Reported measurements

Fe (under axial tension) | lab-measured | Young's modulus 196 GPa
W (along [100]) | lab-measured | Young's modulus 389 GPa
Al2O3 (ceramic, 99.5% purity) | lab-measured | Young's modulus 372 GPa
Si (film, LPCVD polysilicon, undoped, deposited at 630 °C) | lab-measured | Young's modulus 160 GPa
Bi2Te2.7Se0.3 (polycrystal, nominal composition, Te-deficient, n-type) | lab-measured | Young's modulus 44.46 GPa
Si (film, polycrystalline LPCVD film, 3.5 um thick) | lab-measured | Young's modulus 170 GPa
AlAs (F-43m) | lab-measured | Young's modulus 116 GPa
Ni (along [111]) | lab-measured | Young's modulus 305 GPa
Au (fcc) | lab-measured | Young's modulus 72 GPa
MgAlB14 (polycrystal, orthorhombic) | lab-measured | Young's modulus 396 GPa
Ti0.25Nb0.75 (298 K) | lab-measured | Young's modulus 104 GPa
Ni (293 K) | lab-measured | Young's modulus 199 GPa